Experimental results

[measured] Ce2Rh3Ge5 (approximate): Néel temperature = 5 K
[measured] NiF2 (P42/mnm, rutile): Néel temperature = 73.22 K
[measured] FeO (wüstite, approximate, nonstoichiometric Fe1-xO): Néel temperature = 195 K
[measured] Fe0.53Al0.47: Néel temperature = 2 K
[measured] Cu2FeSnS4 (I-42m, stannite, synthetic): Néel temperature = 8 K
[measured] NiCl2(NH3)6: Néel temperature = 1.45 K
[measured] Rb2MnCl4 (approximate): Néel temperature = 57 K
[measured] Nd (P63/mmc, α-dcph, incommensurate): Néel temperature = 19.9 K
[measured] EuFe2As2 (I4/mmm, polycrystal, BaAl4 type, spin-density-wave order of Fe2As2 layers): Néel temperature = 195 K
[measured] Na0.33V2O5 (β, canted antiferromagnetic order): Néel temperature = 22 K
[measured] ErNi2B2C: Néel temperature = 6.7 K
[measured] PrCu2Si2: Néel temperature = 21 K